Reported measurements

ZnAl2O4 (Fd-3m, gahnite (spinel)) | experimental | melting point 1950 °C